{"formula": "Si (hole trap, for (Fe_i)2V complex (two interstitial Fe, vacancy))", "source": "experimental", "defect level above the valence band [eV]": 0.53}
{"formula": "CdTe (acceptor, for Cd vacancy)", "source": "experimental", "defect level above the valence band [eV]": 0.47}